Reported measurements

Measurements on MoSeCl9 (MoCl5.SeCl4, congruent) yield a melting point of 192 °C.
By experiment, one obtains for CsH a melting point of 528 °C.
By experiment, one obtains for RbF a melting point of 794 °C.
By experiment, one obtains for K2HgI4 a melting point of 105 °C.
By experiment, one obtains for LiK2BP2O8 (monoclinic, congruency not established) a melting point of 627 °C.
Measurements on Na2Si2O5 (dry, zero water pressure) yield a melting point of 874 °C.
Measurements on Se (hexagonal (gray)) yield a melting point of 217 °C.
Measurements on Te2OF10 (sample originally reported as Te2F10) yield a melting point of -33.7 °C.
Measurements on Mn3Si yield a melting point of 1120 °C.
By experiment, one obtains for LiF (cubic) a melting point of 847 °C.
Measurements on PbS yield a melting point of 1077 °C.
By experiment, one obtains for CuCN (monoclinic, melt decomposes) a melting point of 474.5 °C.